{"formula": "MgF2 (film, at 350 nm)", "source": "experimental", "refractive index": 1.39}
{"formula": "K0.016Na0.87Ca0.114Al1.114Si2.886O8 (at 589 nm, plagioclase, natural, unheated, middle principal value)", "source": "experimental", "refractive index": 1.5382}